Hf (P63/mmc, alpha, hcp) by measurement -> unit cell c = 5.041 Å
La2Be2O5 (monoclinic) by measurement -> unit cell a = 7.536 Å, b = 7.348 Å, c = 7.439 Å
CsZnErSe3 (orthorhombic, 153 K) by measurement -> unit cell a = 4.117 Å, b = 15.816 Å, c = 10.857 Å
PrB6 (Pm-3m, CaB6 type) by measurement -> unit cell a = 4.131 Å
CsZnDyTe3 (orthorhombic, 153 K) by measurement -> unit cell a = 4.384 Å, b = 16.709 Å, c = 11.619 Å
NaLiSi2O5(H2O)2 (silinaite) by measurement -> unit cell a = 5.061 Å, b = 8.334 Å, c = 14.383 Å
Ba5Si8O21 (monoclinic) by measurement -> unit cell b = 4.693 Å
HgIn2Se4 (I-4, defect chalcopyrite, 298 K) by measurement -> unit cell a = 5.75 Å, c = 11.7 Å
Tb(Fe0.91Mo0.09)12 (I4/mmm, ThMn12 type) by measurement -> unit cell a = 8.5 Å, c = 4.773 Å
TiO2 (I41/amd, anatase, 298 K) by measurement -> unit cell c = 9.517 Å
Pb4.62Ca5.38(VO4)6F2 (powder, apatite, annealed 10 h at 800 C, Ca/Pb ordering not equilibrated) by measurement -> unit cell a = 9.946 Å, c = 7.198 Å
MoCo3 (P63/mmc, κ, MgCd3 type) by measurement -> unit cell a = 5.13 Å, c = 4.119 Å
GaSe (β) by measurement -> unit cell a = 3.755 Å
K0.67TaSe2 (powder, η, alkali content x approximately 2/3) by measurement -> unit cell a = 3.463 Å, c = 17.05 Å
La2Cr6Al11 (R-3m, Th2Zn17 type) by measurement -> unit cell a = 9.154 Å, c = 13.39 Å
Na2UF6 (Fm-3m, α, CaF2 type (C1)) by measurement -> unit cell a = 5.56 Å
Ga2Ge5Pd12 (P63/m, Th7S12 type, approximate formula, sample Ge/Ga = 2.0, disordered subcell) by measurement -> unit cell a = 9.448 Å, c = 3.684 Å
Ta11Ge4Te22 (orthorhombic) by measurement -> unit cell c = 3.846 Å
Pb3Mn(AsO3)2(AsO2OH) (trigonite) by measurement -> unit cell a = 7.258 Å, b = 6.822 Å, c = 11.088 Å
CeNi4B (P6/mmm, 298 K) by measurement -> unit cell a = 5.013 Å
RuAsSe (arsenopyrite type, 298 K) by measurement -> unit cell c = 6.14 Å
KMg3AlSi3O10(OH)2 (phlogopite 3T) by measurement -> unit cell a = 5.314 Å, c = 30.48 Å
Cu2MnSiS4 (orthorhombic) by measurement -> unit cell a = 7.536 Å
Sr1.75La0.2Eu0.05Si4.8Al0.2N8 (powder) by measurement -> unit cell a = 5.717 Å, b = 6.802 Å, c = 9.352 Å